In the laboratory, SiC (ceramic) shows a linear thermal expansion coefficient of 4.1 10⁻⁶/K.

In the laboratory, Mg (polycrystal, recommended, averaged from single-crystal data, 900 K) shows a linear thermal expansion coefficient of 37.6 10⁻⁶/K.

In the laboratory, Al2TiO5 shows a linear thermal expansion coefficient of 0.8 10⁻⁶/K.

According to lab measurements, K2SO4 (arcanite, along b, 298 K) has a linear thermal expansion coefficient of 32.25 10⁻⁶/K.

In the laboratory, ThO2 (polycrystal, 298 to 1273 K) shows a linear thermal expansion coefficient of 9.4 10⁻⁶/K.

According to lab measurements, AlN (hexagonal, along c) has a linear thermal expansion coefficient of 4.2 10⁻⁶/K.

In the laboratory, C (graphite, along c, 100 K) shows a linear thermal expansion coefficient of 15.4 10⁻⁶/K.

In the laboratory, Cd (200 K) shows a linear thermal expansion coefficient of 29.8 10⁻⁶/K.

In the laboratory, K2FeCl5(H2O) (along a, 298 K) shows a linear thermal expansion coefficient of 52 10⁻⁶/K.

According to lab measurements, Al2O3 (ceramic, cutting tool material) has a linear thermal expansion coefficient of 8.2 10⁻⁶/K.

In the laboratory, NH4H2AsO4 (KH2PO4 type, along c, 223 to 323 K) shows a linear thermal expansion coefficient of 5.8 10⁻⁶/K.

In the laboratory, SiC (mean over range, 273 to 1273 K) shows a linear thermal expansion coefficient of 4.7 10⁻⁶/K.

In the laboratory, Fe2B (tetragonal, 373 to 1073 K) shows a linear thermal expansion coefficient of 9.2 10⁻⁶/K.

According to lab measurements, Ca2Mg5Si8O22(OH)2 (tremolite, mean from room temperature, along b) has a linear thermal expansion coefficient of 11.7 10⁻⁶/K.

In the laboratory, NiAl (773 K) shows a linear thermal expansion coefficient of 14.6 10⁻⁶/K.

According to lab measurements, AgGaSe2 (I-42d, powder, chalcopyrite, average over axes, 751 K) has a linear thermal expansion coefficient of 8.61 10⁻⁶/K.

In the laboratory, HfC (1473 K) shows a linear thermal expansion coefficient of 7.2 10⁻⁶/K.

In the laboratory, Cu (673 K) shows a linear thermal expansion coefficient of 21.35 10⁻⁶/K.

According to lab measurements, Ti (commercially pure) has a linear thermal expansion coefficient of 8.4 10⁻⁶/K.

In the laboratory, Pu (α, 298 K) shows a linear thermal expansion coefficient of 46.85 10⁻⁶/K.

According to lab measurements, WC (298 to 1273 K) has a linear thermal expansion coefficient of 5 10⁻⁶/K.

According to lab measurements, SiO2 (amorphous, silica glass fibre, 99.99% pure) has a linear thermal expansion coefficient of 0.54 10⁻⁶/K.

According to lab measurements, MgO (in air, 293 to 2273 K) has a linear thermal expansion coefficient of 17.49 10⁻⁶/K.

In the laboratory, Fe3O4 shows a linear thermal expansion coefficient of 16.6 10⁻⁶/K.